Reported measurements

Sr0.75Ba0.25Nb2O6 (tungsten bronze, relaxor, diffuse transition, dielectric maximum, approximate) was studied experimentally, and its ferroelectric Curie temperature equals 55 °C.
As measured, SrBi2Nb2O9 (approximate) is found to have a ferroelectric Curie temperature of 420 °C.
As measured, PbFe0.5Nb0.5O3 (ceramic, perovskite, relaxor, permittivity maximum at 1 kHz) is found to have a ferroelectric Curie temperature of 101 °C.
As measured, K0.99Li0.01Ta0.61Nb0.39O3 (perovskite) is found to have a ferroelectric Curie temperature of 11 °C.
As measured, LiTaO3 (trigonal) is found to have a ferroelectric Curie temperature of 610 °C.
As measured, LiNbO3 (ferroelectric, trigonal) is found to have a ferroelectric Curie temperature of 1210 °C.
K0.5Na0.5NbO3 (ceramic) was studied experimentally, and its ferroelectric Curie temperature equals 400 °C.
BaTiO3 (ceramic, from permittivity maximum at 10 kHz) was studied experimentally, and its ferroelectric Curie temperature equals 135 °C.
As measured, BaTiO3 (ceramic, grain cores in ceramics with bismuth stannate additive, stated unshifted) is found to have a ferroelectric Curie temperature of 125 °C.
Ba0.85Ca0.15Ti0.9Zr0.1O3 (ceramic, R-T phase boundary) was studied experimentally, and its ferroelectric Curie temperature equals 90 °C.
As measured, BaTiO3 (tetragonal, approximate, tetragonal to cubic transition) is found to have a ferroelectric Curie temperature of 120 °C.
Ba0.94Sr0.06Zr0.18Ti0.82O3 (film, 3 um thick) was studied experimentally, and its ferroelectric Curie temperature equals 39 °C.